Reported measurements

compound, source, resistivity [μΩ cm]
"HfTe5 (orthorhombic, along a, 298 K)", lab-measured, 600
"Ni (film, lowest reported thin-film value, 295 K)", lab-measured, 6.7